Measurements on Mn3Si (Fm-3m, D0_3) yield a unit cell of a = 5.72 Å. Measurements on Ta3B2 (tetragonal) yield a unit cell of c = 3.286 Å. Measurements on Y0.8Gd0.2Ba1.9Sr0.1Cu3O6.69 (ceramic, orthorhombic, YBa2Cu3O7-δ type) yield a unit cell of a = 3.824 Å, b = 3.878 Å, c = 11.706 Å. By experiment, one obtains for TlAsS2 (monoclinic) a unit cell of a = 6.11 Å, b = 11.33 Å, c = 12.27 Å. Measurements on AgI (F-43m, zinc blende (γ)) yield a unit cell of a = 6.48 Å. Measurements on Hf45Rh55 (tetragonally distorted CsCl type) yield a unit cell of a = 3.12 Å, c = 3.41 Å. By experiment, one obtains for BaO2 (I4/mmm, C11) a unit cell of a = 3.806 Å, c = 6.841 Å. Measurements on NH4Gd(SO4)2(H2O)4 yield a unit cell of a = 6.548 Å, b = 18.831 Å, c = 8.701 Å. Measurements on CaSb2O6 (P-31m, powder, hexagonal, P-31m, doped with 2 mol% Mn4+) yield a unit cell of a = 5.24 Å, c = 5.02 Å. By experiment, one obtains for Cr (film, 30 nm film on MgO(100)) a unit cell of a = 2.884 Å. By experiment, one obtains for PrNi9In2 (YNi9In2 type) a unit cell of a = 8.275 Å, c = 4.871 Å. By experiment, one obtains for ErNi4Au (F-43m, MgSnCu4 type) a unit cell of a = 7.011 Å. By experiment, one obtains for Na9Sb(Ge2S6)2 (monoclinic) a unit cell of a = 7.586 Å, b = 11.574 Å, c = 6.817 Å. Measurements on V2O5 (Pmmn setting) yield a unit cell of a = 11.519 Å, b = 3.564 Å, c = 4.373 Å. By experiment, one obtains for GaSe (hexagonal) a unit cell of c = 16.02 Å. By experiment, one obtains for NiMn (P4/mmm, L1_0, small primitive tetragonal cell) a unit cell of a = 2.6 Å, c = 3.55 Å. Measurements on Mg6Ni16Ge7 (Fm-3m, Mg6Cu16Si7 type) yield a unit cell of a = 11.532 Å. Measurements on KFeS2 yield a unit cell of a = 7.09 Å, b = 11.27 Å, c = 5.39 Å. By experiment, one obtains for AgNO3 (calcite type (NaNO3 structure), hexagonal cell, 483 K) a unit cell of a = 5.174 Å, c = 17.018 Å. Measurements on Al2Cu (I4/mcm, Fe2B type) yield a unit cell of a = 6.04 Å, c = 4.86 Å. Measurements on Ni2Ge (P63/mmc, B8_1) yield a unit cell of a = 3.934 Å, c = 5.056 Å. By experiment, one obtains for (NH4)2B4O5(OH)4(H2O)2 a unit cell of a = 10.691 Å, b = 10.646 Å, c = 7.223 Å. By experiment, one obtains for Ag2TiAl (Pm-3m, CsCl type) a unit cell of a = 3.206 Å. By experiment, one obtains for Si3N4 (P31c, α) a unit cell of a = 7.759 Å, c = 5.613 Å.